Laboratory data

Researchers measured CdS (P63mc, wurtzite) and found that its elastic constant C12 is 50.4 GPa.

When Al70.4Pd21.2Mn8.4 (icosahedral quasicrystal) is measured, the elastic constant C12 is 67 GPa.

Researchers measured CdS and found that its elastic constant C12 is 53.34 GPa.

When SiC (F-43m, 3C) is measured, the elastic constant C12 is 136 GPa.

Researchers measured ZnSe (298 K) and found that its elastic constant C12 is 53.4 GPa.

Researchers measured Mg (adiabatic, 298 K) and found that its elastic constant C12 is 25 GPa.

When NaAl(SO4)2(H2O)12 (298 K) is measured, the elastic constant C12 is 22.02 GPa.

When BaSO4 (barite, 298 K) is measured, the elastic constant C12 is 47.7 GPa.